Measured properties

KMn2(CrO4)2(OH)(H2O) (natrochalcite type) by measurement -> unit cell a = 9.35 Å, b = 6.56 Å, c = 7.77 Å
(NH4)2CuCl4(H2O)2 (tetragonal) by measurement -> unit cell a = 7.58 Å, c = 7.96 Å
CuInTe2 (I-42d, chalcopyrite) by measurement -> unit cell a = 6.188 Å, c = 12.406 Å
BaC6 (P63/mmc) by measurement -> unit cell a = 4.302 Å, c = 10.51 Å
InSb (cubic) by measurement -> unit cell a = 6.479 Å
BaSc0.5Nb0.5O3 (Pm-3m, cubic perovskite) by measurement -> unit cell a = 4.129 Å
NaAl(SO4)2(H2O)12 (Pa-3, sodium alum) by measurement -> unit cell a = 12.19 Å
PuAl (cubic) by measurement -> unit cell a = 10.76 Å
P3N3F6 (orthorhombic) by measurement -> unit cell a = 6.948 Å, b = 12.19 Å, c = 8.723 Å
Nd(BrO3)3(H2O)9 (hexagonal) by measurement -> unit cell a = 11.73 Å, c = 6.76 Å
CsPbI3 (orthorhombic perovskite) by measurement -> unit cell a = 8.86 Å
CuPbAsS3 (seligmannite) by measurement -> unit cell a = 8.04 Å
FeAsS (arsenopyrite) by measurement -> unit cell a = 5.74 Å, b = 5.67 Å, c = 5.77 Å
Li5Fe7Ge8 (hexagonal) by measurement -> unit cell a = 8.74 Å, c = 8.03 Å
Cu2GeS3 (tetragonal) by measurement -> unit cell a = 5.317 Å, c = 10.438 Å
Gd1.148Fe4B4 (full superstructure period, 298 K) by measurement -> unit cell c = 27.327 Å